ZnYb2S4 is characterized by a band gap of about 2.5 eV. The band gap in ZnAl2S4 amounts to about 3.42 eV. BaGa2GeS6 possesses a band gap of around 3.26 eV. Take the band gap of Cu2CdSnS4 to be about 1.38 eV.